Experimental results

| compound | electron mobility [cm²/(V s)], lab-measured |
|---|---|
| CdIn2S4 (1.5e+16 carriers per cm³, grown from melt with S excess, Hall, 120 K) | 33 |
| PbSe (approximate, 90 K) | 12000 |
| CuInSe2 (I-42d, film, 6e+17 carriers per cm³, chalcopyrite, n-type, epitaxial on GaAs, Se-deficient with InSe particulates, Hall) | 55 |
| InP (film, 2e+16 carriers per cm³, n-type, MBE-grown, approximate, 298 K) | 3000 |
| GaAs (doped n-type, plasma frequency 383 cm-1, Hall) | 3020 |
| CdS (film, 1e+17 carriers per cm³, hexagonal, sprayed polycrystalline columnar film, typical value) | 3 |
| SiC (F-43m, 3C, donor doping 1e16 cm-3) | 750 |
| InAs (n-type doped, Hall constant -100 cm3/As, 298 K) | 24000 |
| AlSb (cubic, 300 K) | 200 |
| SnS (orthorhombic) | 13 |
| Si (maximum value, 300 K) | 1500 |
| InSb (2e+16 carriers per cm³, n-type) | 75000 |
| ZnO (film, 4.1e+19 carriers per cm³, 3 mol% F doped, polycrystalline spray-deposited film, Hall, 298 K) | 2.45 |
| Al0.14Ga0.86As (film, 3e+15 carriers per cm³, n-type, OMVPE epitaxial layer, Hall, 300 K) | 4400 |
| ZnTe (n-type, semi-insulating, strongly illuminated) | 340 |
| BaSnO3 (film, epitaxial film on (001) PrScO3, Hall, 298 K) | 150 |
| SnO2 (film, 4.4e+20 carriers per cm³, F-doped, spray hydrolysis at 500-570 C) | 37 |
| InAs (film, 1.5e+19 carriers per cm³, 0.2 um thin layer on GaAs 3 degrees off, Hall) | 1800 |
| CdS (P63mc, wurtzite, approximate) | 400 |
| ZnO (P63mc, wurtzite, n-type, 1e16-1e17 electrons per cm3, approximate, 298 K) | 150 |
| SiC (F-43m, 3C, low field) | 1000 |
| InAs (2.1e+16 carriers per cm³, 300 K) | 25700 |
| Si (1.1e+16 carriers per cm³, minority carriers, p-type Czochralski, compensated with B and P; carrier density is of holes) | 789 |
| Ge0.07GaN (film, 5.5e+19 carriers per cm³, wurtzite, n-type, nominal composition, sputtered at 150 W, polycrystalline, Hall, 298 K) | 4 |